Task: give the experimental result for SiO2 (amorphous, Infrasil, approximate value).
Answer: Knoop hardness 470 kgf/mm²

Task: give the experimental result for Al2O3 (ceramic, 2 kg load, commercial ceramic, density 3.9 g/cm3).
Answer: Knoop hardness 1292 kgf/mm²

Q: What Knoop hardness has been measured for CaCO3 (R-3c, calcite)?
A: 141 kgf/mm².

Q: What Knoop hardness has been measured for BaF2 (Fm-3m, fluorite, along [100])?
A: 87 kgf/mm².

Task: give the experimental result for KBr (200 g load, along [110]).
Answer: Knoop hardness 5.9 kgf/mm²

Task: give the experimental result for C (diamond).
Answer: Knoop hardness 8800 kgf/mm²

Task: give the experimental result for Al2O3 (R-3c, corundum).
Answer: Knoop hardness 1800 kgf/mm²

Q: What Knoop hardness has been measured for SiO2 (quartz)?
A: 788 kgf/mm².

Task: give the experimental result for CaF2 (along [100]).
Answer: Knoop hardness 178 kgf/mm²

Q: What Knoop hardness has been measured for Al2O3 (synthetic alumina abrasive)?
A: 2000 kgf/mm².

Q: What Knoop hardness has been measured for NaCl (Fm-3m, (001) face, rocksalt, along [100])?
A: 18 kgf/mm².

Q: What Knoop hardness has been measured for MgO (Irtran 5)?
A: 640 kgf/mm².